{"formula": "Cu2O", "source": "experimental", "melting point [°C]": 1230}
{"formula": "Hg2Cl2 (vapour pressure above 1 atm)", "source": "experimental", "melting point [°C]": 543}
{"formula": "EuCl3", "source": "experimental", "melting point [°C]": 626}
{"formula": "W", "source": "experimental", "melting point [°C]": 3420}